{"formula": "CaCO3 (R-3c, at 794.8 nm, calcite, relative to air, in the basal plane, 288 K)", "source": "lab-measured", "refractive index": 1.6}
{"formula": "SrF2 (at 500 nm)", "source": "lab-measured", "refractive index": 1.4}
{"formula": "LiAlSi2O6 (at 589 nm, spodumene, natural gem-quality, greatest principal value)", "source": "lab-measured", "refractive index": 1.7}
{"formula": "LiF (at 193.5 nm)", "source": "lab-measured", "refractive index": 1.4}
{"formula": "ZrSiO4 (I41/amd, at 589 nm, zircon, mean over optical directions)", "source": "lab-measured", "refractive index": 1.9}
{"formula": "CaMgSiO4 (at 589 nm, monticellite, middle principal value)", "source": "lab-measured", "refractive index": 1.7}
{"formula": "Ca4Mn3Si8O20(OH)6(H2O)2 (at 589 nm, orlymanite, in the basal plane)", "source": "lab-measured", "refractive index": 1.6}
{"formula": "CaMg(CO3)2 (at 671 nm, dolomite, natural crystal, along c)", "source": "lab-measured", "refractive index": 1.5}
{"formula": "Ca5(SiO4)2(SO4) (Pnma, at 589 nm, silicocarnotite type, middle principal value)", "source": "lab-measured", "refractive index": 1.6}
{"formula": "KBF4 (at 589 nm, avogadrite, greatest principal value)", "source": "lab-measured", "refractive index": 1.3}
{"formula": "C (Fd-3m, at 632 nm, diamond, 298 K)", "source": "lab-measured", "refractive index": 2.4}
{"formula": "BaTiO3 (tetragonal, undoped, in the basal plane, 293 K)", "source": "lab-measured", "refractive index": 2.4}